composition	melting point (measured) [°C]
In (face-centred tetragonal)	157
Pr(NO3)3(H2O)6	60
SiO2 (β)	1720
NaOH(H2O)3.5 (congruent melting of hydrate)	16
Fe3C	1230
MgCl2(H2O)6 (nucleated commercial product)	120
Pb3O4 (decomposes to PbO above 600 C)	830
ZrC (cubic face-centered)	3420
ZnSe (approximate)	1500
SO2	-73
VCl4	-25
AlCl3 (hexagonal, above 1 atm sublimation point of 180 C)	193
SrTm2S4 (orthorhombic)	1780
RbFe5(MoO4)7 (P21/m, incongruent, decomposes above 800 C)	804
NaSCN	308
Fe2Zr	1640
LaMg	743
TiBr4 (Pa-3, D1_1)	38
CoBr2	678
Rb2CdSn2S6 (monoclinic, congruent)	604
BiOCl	1040
CaAl12O19 (hexagonal, incongruent)	1830
Y3Sc2Al3O12 (garnet, Nd,Cr-doped laser crystal)	1900
B2O3 (crystalline form)	460